Experimental results

[measured] In2O3 (298 K): formation enthalpy = -920 kJ/mol
[measured] Mg3As2 (298 K): formation enthalpy = -440 kJ/mol
[measured] FeO (298 K): formation enthalpy = -272 kJ/mol
[measured] SbF3(NH3)4: formation enthalpy = -1270 kJ/mol
[measured] ZrCl3 (ZrI3 type): formation enthalpy = -710 kJ/mol
[measured] SiO2 (amorphous, 298.15 K): formation enthalpy = -900 kJ/mol
[measured] BaI2(NH3)10: formation enthalpy = -1530 kJ/mol
[measured] Ho2(SeO3)3(H2O)8 (amorphous, octahydrate, water content assumed, 298 K): formation enthalpy = -5170 kJ/mol
[measured] RbCl (Fm-3m, rock-salt, 298 K): formation enthalpy = -430 kJ/mol
[measured] HfN (fcc, 298 K): formation enthalpy = -369 kJ/mol
[measured] CaTiO3 (monoclinic): formation enthalpy = -1660 kJ/mol
[measured] Dy2O3 (298 K): formation enthalpy = -1860 kJ/mol
[measured] NaAlSiO4 (nepheline, 298 K): formation enthalpy = -2090 kJ/mol
[measured] Fe2SiO4 (298 K): formation enthalpy = -1470 kJ/mol
[measured] SrCl2(NH3): formation enthalpy = -922 kJ/mol
[measured] Mn(OH)2 (amorphous, fresh precipitate): formation enthalpy = -695 kJ/mol